- Dy (0 K): saturation magnetisation (measured) 3.669 T
- Mg0.75Cu0.25Fe2O4: saturation magnetisation (measured) 0.151 T
- SrAl0.8Fe11O19 (magnetoplumbite, M-type): saturation magnetisation (measured) 0.243 T
- BaBi0.45(CoTi)1.2Fe9.15O19 (ceramic, M-type hexaferrite, sintered at 900 C, not fully dense, 298 K): saturation magnetisation (measured) 0.33133 T
- MnBi (298 K): saturation magnetisation (measured) 0.729 T
- (MnO)0.176(MgO)0.38(Fe2O3)0.444 (ceramic, sintered sphere, extrapolated to infinite field, 298 K): saturation magnetisation (measured) 0.2658 T
- Co (99.8% purity, saturation flux density, 300 K): saturation magnetisation (measured) 1.79 T
- Ni (polycrystal, approximate, saturation induction): saturation magnetisation (measured) 0.6 T
- Fe3Al: saturation magnetisation (measured) 1.4 T
- Mn0.5Zn0.5Fe2O4 (ceramic): saturation magnetisation (measured) 0.25 T
- Ni0.80Fe0.20 (Fm-3m, fcc (A1), 298 K): saturation magnetisation (measured) 1.04 T
- MnSb (P63/mmc, NiAs type): saturation magnetisation (measured) 0.96 T
- Fe3O4 (magnetite): saturation magnetisation (measured) 0.592 T
- Fe0.942Si0.058 (grain-oriented, 3 wt% Si): saturation magnetisation (measured) 2.01 T
- Fe0.938Si0.062 (Fe-3.2 wt% Si, grain-oriented): saturation magnetisation (measured) 2 T
- Fe6Co94: saturation magnetisation (measured) 1.83 T
- Mg0.5Zn0.5Fe2O4 (ceramic): saturation magnetisation (measured) 0.35 T
- Ni0.99Co0.01Mn0.02Fe1.9O4 (polycrystal, corrected to X-ray density, 298 K): saturation magnetisation (measured) 0.328 T
- Fe0.513Co0.487 (composition converted from nominal 50 wt% Co): saturation magnetisation (measured) 2.45 T
- Fe3O4 (Fd-3m, inverse spinel, 293 K): saturation magnetisation (measured) 0.6003 T
- Fe0.942Si0.058 (3% Si, taken as weight percent): saturation magnetisation (measured) 2 T
- Ni0.777Fe0.223 (78.5 wt% Ni Permalloy, slow cooled then air quenched): saturation magnetisation (measured) 1.13 T
- Fe (saturation flux density, 99.8% pure): saturation magnetisation (measured) 2.15 T
- (MnO)0.253(ZnO)0.221(Fe2O3)0.526 (ceramic, hot-pressed): saturation magnetisation (measured) 0.4 T